Experimental results

Task: give the experimental result for Ta0.4W0.6 (polycrystal, powder metallurgy, read from smoothed curve).
Answer: Young's modulus 290 GPa